Values from experiment

NiMn (P4/mmm, L1_0, calorimetric) | lab-measured | Debye temperature 422 K
LuAl2 (Fd-3m, MgCu2 type, calorimetric) | lab-measured | Debye temperature 384 K